Measured properties

compound	highest zone-centre phonon (lab-measured) [THz]
Te (hexagonal, E'' LO mode)	4.26
Bi (R-3m, A7, A1g mode)	2.9